compound	density (experimental) [g/cm³]
TaC (theoretical (fully dense))	14.48
Be (polycrystal, drawn wire)	1.83
Si3N4 (whisker, from specific gravity)	3.2
Na4P2O7(H2O)10 (C2/c)	1.83
PbTe (Fm-3m, altaite, calculated from measured lattice constant)	8.274
Cu2CoGeS4 (tetragonal, X-ray density)	4.3747
Sr3Li4Sb4 (Immm)	4.52
PbCl(OH) (Pnma, laurionite)	6.241
SiO2 (amorphous, vitreous silica, theoretical full density)	2.2
Zr2Be17 (hexagonal)	3.08
Cd	8.636
SiC (polycrystal, CVD, average of commercial grades)	3.2
Dy (hexagonal, 298 K)	8.556
CaSO4(H2O)2 (gypsum, specific gravity)	2.3
Sn(SeO3)2 (β, monoclinic, calculated from X-ray cell)	4.68
TlY2Cl7 (5% Ce-doped)	3.77
U (γ)	18.06
CaBr2 (rhombic)	3.38
NiAlFeO4 (spinel)	5
ZrSiO4 (zircon, high type)	4.69
Hf	13.242
SrSO4 (celestite, specific gravity)	3.97
Sr10(SiO4)2(PO4)2(SO4)2F2 (hexagonal, calculated from X-ray cell)	4.043
Fe0.980S (P63/mmc, pyrrhotite, defect niccolite type, 301 K)	4.793